Laboratory data

ErAs (Fm-3m, NaCl type) was studied experimentally, and its unit cell equals a = 5.74 Å.
Ni(OH)2 (P-3m1, brucite type) was studied experimentally, and its unit cell equals c = 4.61 Å.